Ni(OH)2 (β) | lab-measured | unit cell a = 3.12 Å, c = 4.6 Å